Values from experiment

composition, source, Young's modulus [GPa]
"Fe (approximate value, 298 K)", experimental, 207
W (1273 K), experimental, 368
"Al (fcc, 298 K)", experimental, 72
Cu (approximate typical value), experimental, 130
Al (fcc), experimental, 66
"ZrO2 (ceramic, orthopedic-grade zirconia)", experimental, 201
"Ta (body-centered cubic, 1273 K)", experimental, 152
"Al2O3 (ceramic, dense sintered, density 3737 kg/m3, 1505 K)", experimental, 310
SiC, experimental, 455
"MoS2 (monolayer, 2H, in the basal plane)", experimental, 270
"Co75B25 (amorphous, 293 K)", experimental, 176
BeO (ceramic), experimental, 320